[measured] Na (adiabatic, 298 K): elastic constant C12 = 6.3 GPa
[measured] MnO (Fm-3m, manganosite, 298 K): elastic constant C12 = 111.8 GPa
[measured] Au (Fm-3m, fcc, 100 K): elastic constant C12 = 168.22 GPa
[measured] MgSiO3 (enstatite, 298 K): elastic constant C12 = 72 GPa
[measured] Al (500 K): elastic constant C12 = 58.62 GPa
[measured] CsBr (cubic, 298 K): elastic constant C12 = 8.4 GPa
[measured] GaAs (300 K): elastic constant C12 = 53.76 GPa
[measured] FeSiO3 (ferrosilite (orthorhombic pyroxene), 298 K): elastic constant C12 = 84 GPa
[measured] NiSO4(H2O)7 (orthorhombic, 298 K): elastic constant C12 = 19.8 GPa
[measured] V (adiabatic, 298 K): elastic constant C12 = 118.7 GPa
[measured] PbF2 (cubic): elastic constant C12 = 46 GPa
[measured] Be (P63/mmc, hcp, 298 K): elastic constant C12 = 26.7 GPa
[measured] Ta (cubic, 298 K): elastic constant C12 = 154.46 GPa
[measured] LiF (4 K): elastic constant C12 = 42.64 GPa
[measured] CsCl (Pm-3m, CsCl structure, adiabatic, 298 K): elastic constant C12 = 8.9 GPa
[measured] Mg2GeO4 (olivine, 298 K): elastic constant C12 = 60 GPa